Measured properties

| composition | saturation moment per atom [μB], experimental |
|---|---|
| FeGe (P213, B20, bulk, field-saturated helimagnet) | 0.5 |
| Ni (fcc, 298 K) | 0.579 |
| Fe76Cr4Si5B15 (amorphous, per Fe atom, extrapolated to 0 K from 77 and 293 K, 0 K) | 1.41 |
| Dy0.8Ho0.2Al2 (4.2 K) | 3.17 |
| MnNiSi0.8Ge0.2 (at 21.6 kOe, 4.2 K) | 0.933 |
| PrCo12B6 (R-3m, SrNi12B6 type, 77 K) | 0.295 |
| HoNi1.09Al0.91 (P-62m, Fe2P type) | 2.42 |
| MgFe2O4 (Fd-3m, spinel, inversion parameter 0.45, depends on heat treatment) | 0.157 |
| Pt0.9593Fe0.0407 | 0.199 |
| TmFeAl (P63/mmc, MgZn2 type) | 0.977 |
| Mn2Ga (F-43m, film, C1b, cubic film on V-buffered MgO) | 0.533 |
| Nd2Co12P7 (spontaneous moment at 75 K in ferromagnetic state, not the ground state, along c, 75 K) | 0.11 |
| Tm (ferromagnetic moment near 0 K, easy axis, along c, 0 K) | 7.14 |
| NiFe2O4 (Fd-3m, inverse spinel) | 0.329 |
| Co0.2Zn0.8Fe2O4 (Fd-3m, spinel, 0 K) | 0.58 |
| La2NiMnO6 (film, saturation value at 100 K, not low temperature, 100 K) | 0.4 |